Task: give the experimental result for Si (donor, 1S ground state, lowest valley-orbit level, for As).
Answer: defect level below the conduction band 53.7 meV

Q: What defect level below the conduction band has been measured for Ga2O3 (C2/m, film, 1.2e+18 carriers per cm³, β, donor, activation energy at this electron density, for Si)?
A: 16.7 meV.

Q: What defect level below the conduction band has been measured for Ge (donor, approximate, for P)?
A: 12 meV.

Task: give the experimental result for SiC (β, donor, electrical ionization energy, approximate, N concentration up to 1e17 cm-3, for N).
Answer: defect level below the conduction band 45 meV

Q: What defect level below the conduction band has been measured for GaAs (donor, Ga site, for Si)?
A: 5.84 meV.

Task: give the experimental result for SiC (cubic, donor, C site, for N).
Answer: defect level below the conduction band 53.6 meV

Q: What defect level below the conduction band has been measured for GaP (donor, optical ionization energy, from 1s-2p(+/-) transition plus fitted 2p(+/-) binding energy, for Te)?
A: 96.2 meV.

Task: give the experimental result for AlN (P63mc, wurtzite, stable DX- state of donor, cation site, approximate, for Si).
Answer: defect level below the conduction band 240 meV

Q: What defect level below the conduction band has been measured for Ga2O3 (C2/m, film, 9.6e+15 carriers per cm³, β, donor, activation energy at this electron density, for Si)?
A: 45.6 meV.

Task: give the experimental result for Ge (substitutional donor, second of two levels, for S, 60 to 160 K).
Answer: defect level below the conduction band 250 meV

Task: give the experimental result for Si (donor, substitutional, for Sb).
Answer: defect level below the conduction band 39 meV

Q: What defect level below the conduction band has been measured for CdS (donor, for Br)?
A: 32.5 meV.

Q: What defect level below the conduction band has been measured for ZnSe (donor, for Ga)?
A: 27.9 meV.

Task: give the experimental result for ZnSe (donor, Se site, for Cl).
Answer: defect level below the conduction band 26.9 meV

Q: What defect level below the conduction band has been measured for GaP (donor, V site, for S)?
A: 107 meV.

Task: give the experimental result for Ge (donor, for Sb, 9 K).
Answer: defect level below the conduction band 9.6 meV

Q: What defect level below the conduction band has been measured for Ge (donor, 1S ground state, lowest valley-orbit level, for P)?
A: 12.89 meV.

Task: give the experimental result for ZnSe (donor, Zn site, for Ga).
Answer: defect level below the conduction band 27.9 meV

Task: give the experimental result for GaN (donor, Si-doped samples, approximate, for Si).
Answer: defect level below the conduction band 20 meV

Task: give the experimental result for ZnO (donor, dilute limit, for Al).
Answer: defect level below the conduction band 53 meV

Q: What defect level below the conduction band has been measured for Si (donor, for V)?
A: 490 meV.

Task: give the experimental result for Ge (substitutional donor, for Bi, 10 K).
Answer: defect level below the conduction band 12.81 meV

Task: give the experimental result for Si (donor, for As).
Answer: defect level below the conduction band 53.51 meV

Q: What defect level below the conduction band has been measured for GaP (for O)?
A: 895 meV.